Experimental results

By experiment, one obtains for CuS (covellite, Cu 2p, main peak assigned to Cu(II)-S, unleached ore mineral, for Cu) a core-level binding energy of 932.2 eV. Measurements on Sr (M1 (3s), for Sr) yield a core-level binding energy of 358 eV. Measurements on InAs (4d, relative to valence band maximum, for In) yield a core-level binding energy of 17.43 eV. Measurements on Sr(OH)2 (O 1s, for O) yield a core-level binding energy of 530.3 eV. By experiment, one obtains for La2O3 (powder, La 3d, lowest-energy peak, surface partly hydroxide and carbonate, for La) a core-level binding energy of 835.9 eV. Measurements on Al(OH)3 (bayerite, Al 2p, for Al) yield a core-level binding energy of 74.2 eV. By experiment, one obtains for LaFe4Sb12 (2p3/2, for Fe) a core-level binding energy of 706.7 eV. By experiment, one obtains for Ag (3d5/2, for Ag) a core-level binding energy of 368.1 eV. Measurements on PtO (4f7/2, for Pt) yield a core-level binding energy of 73.3 eV. By experiment, one obtains for YBa2Cu3O7 (2p3/2, for Cu) a core-level binding energy of 933.7 eV. By experiment, one obtains for TaC0.92 (disordered, 1s, for C) a core-level binding energy of 283.05 eV. Measurements on Si2N2O (amorphous, film, 1s; ammonia-nitrided sol-gel silica film, composition approximate, for N) yield a core-level binding energy of 397.5 eV. Measurements on Nb2O5 (film, Nb 3d, component in passive film on NiTiNb alloy, for Nb) yield a core-level binding energy of 207.1 eV. By experiment, one obtains for Gd2(SO4)3(H2O)8 (3d5/2, relative to vacuum level, for Gd) a core-level binding energy of 1194.8 eV. By experiment, one obtains for Li (1s, for Li) a core-level binding energy of 54.7 eV. By experiment, one obtains for Se (3s, for Se) a core-level binding energy of 231 eV.